Values from experiment

formula & method & Debye temperature [K] \\
\hline
ZnSe (F-43m, zinc blende, effective value from Lamb-Mössbauer factor) & experiment & 232 \\
Cu (from specific heat at T near half the Debye temperature, calorimetric) & experiment & 310 \\
FeS2 (calorimetric) & experiment & 630 \\
Al (from Debye-Waller factor, diffraction, 300 K) & experiment & 402 \\
ZnS (high-temperature limit) & experiment & 325 \\
RbF (Fm-3m, NaCl structure, from Debye-Waller factors, diffraction, 298 K) & experiment & 216 \\
Pt0.75Fe0.25 & experiment & 258 \\
Cd (high-temperature harmonic value, from entropy corrected to fixed volume, calorimetric) & experiment & 173 \\
Gd (α, value at 0 K, elastic) & experiment & 182 \\
Ca (calorimetric) & experiment & 234 \\
NH4Cl (solid, elastic) & experiment & 270 \\
Mg3Al2(SiO4)3 (pyrope garnet, elastic, 298 K) & experiment & 788 \\
GaAs (F-43m, zinc blende, calorimetric) & experiment & 360 \\
Cu2GeS3 (H.T.) & experiment & 254 \\
CaWO4 (tetragonal, Hill average of measured adiabatic single-crystal elastic constants, elastic, 295 K) & experiment & 348.1 \\
PbTe (elastic) & experiment & 165 \\
LiF (low-temperature limit T to 0, calorimetric) & experiment & 736 \\
CsGa(SO4)2(H2O)12 (counted per ion, not per atom, elastic) & experiment & 131 \\
Pd (fitted to heat capacity near half the Dulong-Petit value, calorimetric) & experiment & 275 \\
Cd (elastic) & experiment & 212 \\
Zn43Mg37Ga20 (icosahedral quasicrystal, approximate) & experiment & 240 \\
W (bcc) & experiment & 400 \\
Au (low temperature, calorimetric) & experiment & 164 \\
Te (at T about half the Debye temperature, calorimetric) & experiment & 130 \\